Reported measurements

Rb2CdBi6Se11 (orthorhombic, calculated from X-ray cell) was studied experimentally, and its density equals 6.581 g/cm³.